Reported measurements

Q: What unit cell has been measured for SiO2 (ITQ-3 (ITE), porosil framework, may contain organic template)?
A: a = 20.6 Å, b = 9.7 Å, c = 19.6 Å.

Task: give the experimental result for Np (α, Ac).
Answer: unit cell a = 6.663 Å, b = 4.723 Å, c = 4.887 Å

Task: give the experimental result for MnAu (B2, tetragonally deformed).
Answer: unit cell a = 3.28 Å, c = 3.14 Å

Task: give the experimental result for NiO (cF8).
Answer: unit cell a = 4.19 Å

Task: give the experimental result for KZr2(PO4)3 (R-3c, hexagonal axes).
Answer: unit cell a = 8.71 Å, c = 23.89 Å

Q: What unit cell has been measured for PtMnSb (F-43m, C1_b half-Heusler)?
A: a = 6.2 Å.

Q: What unit cell has been measured for PtP2O7 (monoclinic)?
A: a = 7.095 Å, b = 7.883 Å, c = 9.302 Å.

Task: give the experimental result for FeSi (P213, powder, B20, mechanically alloyed, formed alongside B2 Fe(Al,Si)).
Answer: unit cell a = 4.49 Å